Values from experiment

BeO (P63mc, ceramic, wurtzite, 99.5% purity) by measurement -> breakdown field 0.14 MV/cm
Ge (Fd-3m, diamond, 300 K) by measurement -> breakdown field 0.08 MV/cm
Si by measurement -> breakdown field 0.38 MV/cm
SiC (P63mc, 4H) by measurement -> breakdown field 3.3 MV/cm
SiC (P63mc, 4H, approximate) by measurement -> breakdown field 3.5 MV/cm
C (film, diamond, B-doped CVD layer, Pt Schottky diode) by measurement -> breakdown field 3.1 MV/cm
NaBr (optical-frequency field of CO2 laser, not d.c.) by measurement -> breakdown field 0.91 MV/cm